Ba5.19Nd8.54Ti18O54 (ceramic, tungsten bronze, 1000 K) was studied experimentally, and its thermal conductivity equals 1.45 W/(m K). KGd(WO4)2 (Yb-doped, along a, 373 K) was studied experimentally, and its thermal conductivity equals 2.6 W/(m K).